Laboratory data

- Sn2Sb6Se11 (298 K): standard entropy (lab-measured) 828 J/(mol K)
- MnS (green): standard entropy (lab-measured) 78 J/(mol K)
- GeO2 (cII (low-temperature form), 298.15 K): standard entropy (lab-measured) 40 J/(mol K)
- Ni5P2 (298 K): standard entropy (lab-measured) 185 J/(mol K)
- Hg2F2 (tetragonal): standard entropy (lab-measured) 175 J/(mol K)
- BaCO3 (II, witherite, 298 K): standard entropy (lab-measured) 112 J/(mol K)
- HgO (298 K): standard entropy (lab-measured) 70 J/(mol K)
- AlN (298.15 K): standard entropy (lab-measured) 20 J/(mol K)
- CsI (Pm-3m, B2, 298.15 K): standard entropy (lab-measured) 123 J/(mol K)
- NH4NO3 (Pmmn, G0_11 orthorhombic, 298 K): standard entropy (lab-measured) 151 J/(mol K)
- AlN (hexagonal, 298.15 K): standard entropy (lab-measured) 20 J/(mol K)
- Ag (fcc, 298 K): standard entropy (lab-measured) 43 J/(mol K)
- Cr2(SO4)3 (hexagonal): standard entropy (lab-measured) 288 J/(mol K)
- As (α, grey, 298 K): standard entropy (lab-measured) 36 J/(mol K)
- Al (Fm-3m, α-Al, fcc, 298 K): standard entropy (lab-measured) 28 J/(mol K)
- KAl3Si3O10(OH)2 (muscovite, Al/Si disordered, includes 18.70 J/mol/K ideal configurational entropy, 298.15 K): standard entropy (lab-measured) 306 J/(mol K)
- HgS (cinnabar, 298.15 K): standard entropy (lab-measured) 83 J/(mol K)
- AgTlTe (298 K): standard entropy (lab-measured) 179 J/(mol K)
- CoCl2(H2O)6 (298 K): standard entropy (lab-measured) 343 J/(mol K)
- KAlSi3O8 (sanidine, 298 K): standard entropy (lab-measured) 223 J/(mol K)
- NiSO4 (298.15 K): standard entropy (lab-measured) 97 J/(mol K)
- Sn (gray, cubic, 298 K): standard entropy (lab-measured) 44 J/(mol K)
- BaCl2 (298 K): standard entropy (lab-measured) 126 J/(mol K)
- Na3AlF6 (cryolite, 298 K): standard entropy (lab-measured) 238 J/(mol K)